formula	effective paramagnetic moment (lab-measured) [μB]
CoGaRhO4 (Fd-3m, spinel, quenched from 1273 K, for Co)	4.79
NdMg (Pm-3m, cubic, for Nd)	3.7
Cs2MnF5(H2O) (for Mn, 300 K)	4
MnSe (α, from corrected Curie constant, for Mn)	5.62
K2PbCo(NO2)6 (for Co, 300 K)	1.81
Cs3CoF6 (K3FeF6 type, for Co)	5.38
PrRh4P8Ge4 (Im-3, filled skutterudite, for Pr, 100 to 200 K)	3.43
HgCo(SCN)4 (for Co)	4.4
Tb2O3 (for Tb)	9.67
VO (Fm-3m, rock-salt, from room-temperature susceptibility, for V, 288 K)	2.8
CuCl2(H2O)2 (for Cu, 300 K)	1.87
HoSb (Fm-3m, NaCl type, for Ho)	10.8
PuF3 (for Pu)	1.2
Tb2O2Bi (polycrystal, for Tb)	9.86
Fe0.87Co0.13S (mean per metal atom, Curie-Weiss fit)	4.9
Cs2NaUCl6 (Curie-Weiss fit below 20 K, for U)	2.49